Experimental results

formula & method & Néel temperature [°C] \\
\hline
Fe2O3 (haematite, weak ferromagnet, listed as Curie temperature) & experiment & 675 \\
Cr0.944Fe0.051Mn0.005 (Cr-5.5%Fe-0.5%Mn) & experiment & 50 \\